Experimental results

- Lu2Fe14B (8j1 site, for Fe, 298 K): quadrupole splitting (measured) 0.11 mm/s